As measured, CaCu(AsO4)(OH) (P212121, conichalcite, calculated from X-ray cell) is found to have a density of 4.338 g/cm³.
Li was studied experimentally, and its density equals 0.533 g/cm³.